Experimental results

Researchers measured MoS2 (2H) and found that its unit cell is a = 3.15 Å, c = 12.3 Å.

When MgPd (P4/mmm, CuAu I type (L1_0), primitive tetragonal cell) is measured, the unit cell is a = 3.03 Å.

When TiAl (P4/mmm, γ, L1_0, four-atom face-centred tetragonal cell) is measured, the unit cell is a = 4.001 Å, c = 4.071 Å.

Researchers measured NbN (ε, hexagonal) and found that its unit cell is a = 2.958 Å, c = 11.272 Å.

Researchers measured Zr0.786Y0.214O1.89 (Fm-3m, cubic fluorite, 298 K) and found that its unit cell is a = 5.138 Å.

Researchers measured LuPO4 (I41/amd, zircon) and found that its unit cell is a = 6.798 Å, c = 5.961 Å.

Researchers measured Ga2PbGeS6 (orthorhombic) and found that its unit cell is a = 45.181 Å.

When BaFe4Sb12 (Im-3, filled skutterudite) is measured, the unit cell is a = 9.202 Å.

Researchers measured Ca2Al(AlSi3O10)(OH)2 (prehnite) and found that its unit cell is a = 4.63 Å, b = 5.49 Å, c = 18.48 Å.

When FePO4 (quartz type (C8)) is measured, the unit cell is a = 5.04 Å.

When Gd2O3 is measured, the unit cell is a = 10.813 Å.

When K2CaNi(NO2)6 (J2_1 or related structure) is measured, the unit cell is a = 10.32 Å.

When Ce2Pt6Ga15 (P63/mmc, Sc0.67Fe2Si5 type) is measured, the unit cell is a = 4.326 Å, c = 16.522 Å.

When La (P63/mmc, hcp, 293 K) is measured, the unit cell is a = 3.761 Å.

When PbSc0.5667W0.2833Zr0.15O3 (Fm-3m, powder, perovskite, B-site ordered, doubled perovskite cell) is measured, the unit cell is a = 8.162 Å.

Researchers measured Tl2NaBi(NO2)6 (cubic) and found that its unit cell is a = 11.01 Å.

When KAlSi3O8 (microcline) is measured, the unit cell is b = 13 Å, c = 7.21 Å.

When Ni(OH)Cl (R-3m, C19 type) is measured, the unit cell is a = 3.26 Å.

When Dy6MnGe2S14 (hexagonal) is measured, the unit cell is c = 5.75 Å.

When AlAsO4(H2O)2 (mansfieldite) is measured, the unit cell is a = 10.1 Å, b = 9.8 Å, c = 8.79 Å.

When ZnS (6H) is measured, the unit cell is a = 3.821 Å, c = 18.73 Å.

When K0.5La0.5TiO3 (perovskite, pseudocubic cell) is measured, the unit cell is a = 3.914 Å.

Researchers measured Cs2V5O13 (I4mm, tetragonal) and found that its unit cell is a = 7.762 Å, c = 11.74 Å.

When Pb2Ni3S2 (R-3m, shandite) is measured, the unit cell is a = 5.591 Å, c = 13.579 Å.